Experimental results

[lab-measured] Mg3Si4O10(OH)2 (talc): unit cell = a = 5.26 Å, b = 9.1 Å, c = 18.81 Å
[lab-measured] Mn0.9Zn1.4Sn0.7O4 (Fd-3m, spinel, quenched from 1100 C): unit cell = a = 8.629 Å
[lab-measured] K2LiAlF6 (P3m1, high-temperature form): unit cell = a = 5.614 Å, c = 13.754 Å
[lab-measured] Gd0.05Ta0.15W0.85O3 (orthorhombic perovskite): unit cell = a = 5.309 Å, b = 5.376 Å, c = 3.778 Å
[lab-measured] TiP (room-temperature form, similar to NiAs): unit cell = a = 3.487 Å
[lab-measured] Al60.3Cu30Fe9.7 (P2 pentagonal quasicrystal, period along fivefold axis, along c): unit cell = c = 84.49 Å
[lab-measured] Ho2Ni21B6 (Fm-3m, 298 K): unit cell = a = 10.641 Å
[lab-measured] YbVO4 (I41/amd, zircon type): unit cell = a = 7.034 Å, c = 6.243 Å
[lab-measured] SeO2 (P42/mbc, C47 type): unit cell = a = 8.37 Å, c = 5.061 Å
[lab-measured] AlCuYb (P-62m, τ7, ZrNiAl type): unit cell = a = 6.925 Å, c = 3.99 Å
[lab-measured] AgHgAsS3 (laffittite): unit cell = a = 7.732 Å, b = 11.285 Å, c = 6.643 Å
[lab-measured] Al5Sb3O14(OH)2 (bahianite): unit cell = a = 9.406 Å, b = 11.541 Å, c = 4.41 Å
[lab-measured] RbSeH (Fm-3m, rock-salt): unit cell = a = 7.21 Å
[lab-measured] MgNb14O35F2 (powder): unit cell = a = 20.628 Å, b = 3.825 Å, c = 19.098 Å
[lab-measured] Mn1.01CoGe0.99 (powder, TiNiSi type, 298 K): unit cell = a = 5.936 Å, b = 3.824 Å, c = 7.051 Å
[lab-measured] Ca2MgSi2O7 (P-421m, akermanite, synthetic): unit cell = a = 7.829 Å, c = 5.005 Å